Reported measurements

ZnS (cubic) | lab-measured | temperature slope of the gap -0.47 meV/K